## CrB2
Measured results
density: 5.15 g/cm³

## RhBi
Measured results
density: 12.5 g/cm³

## CaSn(BO3)2 (nordenskioeldine)
Measured results
density: 4.2 g/cm³

## Bi2O3 (P21/c, α (bismite), 298 K)
Measured results
density: 9.371 g/cm³

## MnO2 (pyrolusite (β))
Measured results
density: 5.06 g/cm³

## Ag19Pb10Sb51S96 (roshchinite, orthorhombic)
Measured results
density: 5.265 g/cm³

## Ca2Nb2O7 (P21)
Measured results
density: 4.39 g/cm³

## Cu3LuS3 (P-3, trigonal)
Measured results
density: 6.44 g/cm³